| compound | thermal conductivity [W/(m K)], measured |
|---|---|
| Ni (Fm-3m, fcc, 293 K) | 82.8 |
| BaCu2Te2 (298 K) | 0.9 |
| Al2O3 (alumina) | 35 |
| MnF2 (along a, 150 K) | 16 |
| Al2O3 (R-3c, ceramic, α (corundum), 99.9% pure, 673 K) | 13.4 |
| Mo (298 K) | 130.6 |
| B4C (ceramic, approximate, 298 K) | 30 |
| Au (573 K) | 298 |
| NiTi (austenite) | 18 |
| Sn (293 K) | 65.73 |
| Mn (total, at twice the Debye temperature) | 11 |
| Mg2SiO4 (forsterite, average of literature measurements, mostly 20-35 C, 298 K) | 4.8 |
| NbN0.75 (zero porosity, 293 K) | 7.99 |
| H2O (ice, bulk ice, not single crystal, 273 K) | 2.24 |
| U (500 K) | 32 |
| ZrC (ceramic, 298 K) | 20.4 |
| SiO2 (quartz, along c, 8 K) | 1210 |
| SiC (ceramic, doped with small amount of BeO) | 270 |
| ZrO2 (ceramic, 3-10% porosity, 293 K) | 2.09 |
| Tl0.1Co4Sb12 (filled skutterudite, lattice part, 298 K) | 3.4 |
| Pb (473 K) | 31.5 |
| UO2 (approximate value, 673 K) | 5.5 |
| Al (573 K) | 235 |
| Tc (P63/mmc, hcp, 300 K) | 50.6 |